| formula | Young's modulus [GPa], measured |
|---|---|
| Si3N4 | 378 |